In the laboratory, Ba3Ni0.35Zn0.65Nb2O9 (ceramic, microwave frequency) shows a static permittivity of 35.